Values from experiment

By experiment, one obtains for Sr2FeMoO6 (tetragonal double perovskite) a unit cell of a = 5.57 Å, c = 7.91 Å.
By experiment, one obtains for TlLaSrCuO5 a unit cell of a = 3.78 Å, c = 8.806 Å.
By experiment, one obtains for K2SO4 (arcanite, 298 K) a unit cell of a = 5.772 Å, b = 10.072 Å, c = 7.483 Å.
By experiment, one obtains for Cs2SO4 (P-3m1, high-temperature hexagonal, high-temperature modification) a unit cell of a = 6.485 Å, c = 8.98 Å.
Measurements on MnAlGe (P4/nmm, Cu2Sb type) yield a unit cell of c = 5.93 Å.
Measurements on SiO2 (α-cristobalite) yield a unit cell of a = 4.972 Å, c = 6.922 Å.
By experiment, one obtains for NiScSi3 a unit cell of a = 3.815 Å, b = 3.825 Å, c = 20.62 Å.
Measurements on FeF2 (P42/mnm, rutile) yield a unit cell of a = 4.7 Å, c = 3.31 Å.
Measurements on (NH4)2IrF6 (hexagonal cell) yield a unit cell of a = 5.98 Å, c = 4.79 Å.
By experiment, one obtains for Li3P (P63/mmc, DO18) a unit cell of a = 4.27 Å, c = 7.6 Å.
By experiment, one obtains for Mg2(B6O7(OH)6)2(H2O)9 (admontite) a unit cell of a = 12.68 Å, b = 10.07 Å, c = 11.32 Å.
Measurements on YBa2Cu3O7 (orthorhombic 123) yield a unit cell of c = 11.63 Å.
By experiment, one obtains for N2O3 (I4122, tetragonal) a unit cell of a = 16.4 Å, c = 8.86 Å.
By experiment, one obtains for Sm2Fe17N2.9 (R-3m, Th2Zn17 type) a unit cell of a = 8.74 Å, c = 12.7 Å.
By experiment, one obtains for La1.9Sr0.1CuO4 (I4/mmm) a unit cell of a = 3.784 Å, b = 3.784 Å, c = 13.211 Å.
Measurements on NH3 (P213, cubic, 171 K) yield a unit cell of a = 5.138 Å.
By experiment, one obtains for MnAl6 (orthorhombic) a unit cell of a = 6.51 Å, b = 7.57 Å, c = 8.87 Å.
By experiment, one obtains for Mn5Ga6 (orthorhombic (1/1, 1/1) approximant, Al3Mn type) a unit cell of a = 12.6 Å, b = 12.5 Å, c = 14.8 Å.
Measurements on La3Fe0.5SnS7 (hexagonal) yield a unit cell of a = 10.291 Å, c = 6.002 Å.
By experiment, one obtains for YBa2Cu2.98Ni0.02O6.94 (ceramic, annealed 800 C in N2, then reoxygenated) a unit cell of a = 3.819 Å, b = 3.887 Å, c = 11.689 Å.
By experiment, one obtains for Eu2Si2O7 (powder, type F (triclinic)) a unit cell of a = 8.517 Å, b = 12.848 Å, c = 5.385 Å.
Measurements on Fe3O4 (magnetite) yield a unit cell of a = 8.37 Å.
Measurements on Pb5SO8 (monoclinic) yield a unit cell of b = 11.698 Å.
Measurements on YN (Fm-3m, NaCl type, 296 K) yield a unit cell of a = 4.877 Å.
By experiment, one obtains for Pb2Ti1.5Te0.5O6.5 (Fd-3m, pyrochlore) a unit cell of a = 10.353 Å.
Measurements on Ni67Al25Co8 (polycrystal, nanocrystalline, partly disordered after high-pressure shear) yield a unit cell of a = 3.59 Å.
Measurements on NiO (Fm-3m, rock salt) yield a unit cell of a = 4.178 Å.
Measurements on Ho2Se3 (polycrystal, ζ, Sc2S3 type) yield a unit cell of a = 11.41 Å, b = 8.13 Å, c = 24.27 Å.
Measurements on Th3P4 (I-43d, Th3P4 type (cI28)) yield a unit cell of a = 8.617 Å.
By experiment, one obtains for LaCu2Mg2 (hexagonal) a unit cell of a = 5.186 Å, c = 19.799 Å.
Measurements on Fe3C (P6322, ε) yield a unit cell of a = 4.77 Å, c = 4.35 Å.
By experiment, one obtains for NdFe9.5Mo2.5 (I4/mmm, ThMn12 type) a unit cell of a = 8.612 Å, c = 4.809 Å.